Q: What linear thermal expansion coefficient has been measured for Te (hexagonal, 293 K)?
A: 18.2 10⁻⁶/K.

Task: give the experimental result for YAlO3 (Nd-doped laser crystal, along c).
Answer: linear thermal expansion coefficient 11 10⁻⁶/K

Q: What linear thermal expansion coefficient has been measured for MgF2 (along c, 800 K)?
A: 20.24 10⁻⁶/K.

Task: give the experimental result for NbC0.76 (cubic, 298 to 1273 K).
Answer: linear thermal expansion coefficient 6.95 10⁻⁶/K

Task: give the experimental result for Al2TiO5 (orthorhombic, along a, 293 to 1293 K).
Answer: linear thermal expansion coefficient -3 10⁻⁶/K

Task: give the experimental result for Mn3Ag0.8Ni0.2N (Pm-3m, polycrystal, antiperovskite, 260 to 320 K).
Answer: linear thermal expansion coefficient -14 10⁻⁶/K

Q: What linear thermal expansion coefficient has been measured for AlN (ceramic, commercial substrate ceramic)?
A: 4.7 10⁻⁶/K.

Task: give the experimental result for BaBi2B2O7 (polycrystal, crystallized glass sample).
Answer: linear thermal expansion coefficient 9.6 10⁻⁶/K

Q: What linear thermal expansion coefficient has been measured for Mo2C?
A: 7.9 10⁻⁶/K.

Q: What linear thermal expansion coefficient has been measured for CdS (in the basal plane, 800 K)?
A: 7.3 10⁻⁶/K.

Q: What linear thermal expansion coefficient has been measured for Mg2Al4Si5O18 (cordierite, 373 to 1273 K)?
A: 2.6 10⁻⁶/K.

Task: give the experimental result for CaCO3 (R-3c, calcite, along c, 297 to 1173 K).
Answer: linear thermal expansion coefficient 32.3 10⁻⁶/K

Q: What linear thermal expansion coefficient has been measured for SiO2 (amorphous, 400 to 700 K)?
A: 0.6 10⁻⁶/K.

Q: What linear thermal expansion coefficient has been measured for Zn (P63/mmc, hcp, along a, 293 K)?
A: 14.1 10⁻⁶/K.

Q: What linear thermal expansion coefficient has been measured for HfN (Fm-3m, rock salt)?
A: 6.5 10⁻⁶/K.

Task: give the experimental result for Pd (298.15 K).
Answer: linear thermal expansion coefficient 11.77 10⁻⁶/K

Q: What linear thermal expansion coefficient has been measured for HfMo2O8 (trigonal, along c, 298 to 473 K)?
A: 90.1 10⁻⁶/K.

Q: What linear thermal expansion coefficient has been measured for Al2O3 (ceramic, commercial sintered alumina, >99.5 wt% Al2O3, 293 to 873 K)?
A: 7.7 10⁻⁶/K.

Task: give the experimental result for CdSe (P63mc, wurtzite, along c, 300 K).
Answer: linear thermal expansion coefficient 2.76 10⁻⁶/K

Task: give the experimental result for Ti5Si3 (443 to 1343 K).
Answer: linear thermal expansion coefficient 11 10⁻⁶/K

Q: What linear thermal expansion coefficient has been measured for CaMgSi2O6 (diopside, along perpendicular to (100))?
A: 6.2 10⁻⁶/K.

Q: What linear thermal expansion coefficient has been measured for Cr (319 K)?
A: 6.51 10⁻⁶/K.

Q: What linear thermal expansion coefficient has been measured for Be (298 to 373 K)?
A: 11.54 10⁻⁶/K.

Task: give the experimental result for SiC (ceramic, α, hot pressed, 323 K).
Answer: linear thermal expansion coefficient 2.5 10⁻⁶/K

Task: give the experimental result for TiAl (alloy with 0.5% Cr).
Answer: linear thermal expansion coefficient 11.6 10⁻⁶/K

Q: What linear thermal expansion coefficient has been measured for C (graphite, 273 to 373 K)?
A: 2.7 10⁻⁶/K.

Q: What linear thermal expansion coefficient has been measured for Pb (polycrystal, 83 to 293 K)?
A: 26.7 10⁻⁶/K.

Q: What linear thermal expansion coefficient has been measured for B4C (approximate value)?
A: 5 10⁻⁶/K.

Q: What linear thermal expansion coefficient has been measured for Pu (polycrystal, α, high-purity sample, on heating, 353 to 393 K)?
A: 67 10⁻⁶/K.

Q: What linear thermal expansion coefficient has been measured for Fe2B (298 K)?
A: 10.8 10⁻⁶/K.

Task: give the experimental result for Pu (α, monoclinic, 293 K).
Answer: linear thermal expansion coefficient 50.8 10⁻⁶/K

Q: What linear thermal expansion coefficient has been measured for B4C?
A: 5.2 10⁻⁶/K.